- C (diamond, indenter probe): Young's modulus (experimental) 1140 GPa
- CaMgSi2O6 (ceramic, diopside, sintered bioceramic): Young's modulus (experimental) 170 GPa
- Fe75P15C10 (amorphous, magnetically saturated, 298 K): Young's modulus (experimental) 150 GPa
- Cu (film, electrodeposited at 30 mA/cm2, as-deposited): Young's modulus (experimental) 110 GPa
- Au (cold rolled): Young's modulus (experimental) 78.94 GPa
- Pt (interconnect wire): Young's modulus (experimental) 157 GPa
- Cr (whisker): Young's modulus (experimental) 245 GPa
- Ta (bcc, approximate): Young's modulus (experimental) 186 GPa
- Fe75P10C15 (amorphous, melt-spun wire): Young's modulus (experimental) 152 GPa
- NaCl (Fm-3m, rock salt, along [110]): Young's modulus (experimental) 34.2 GPa
- Fe (polycrystal, α): Young's modulus (experimental) 209.86 GPa
- Al (film, 50 nm thick, DC sputtered): Young's modulus (experimental) 63 GPa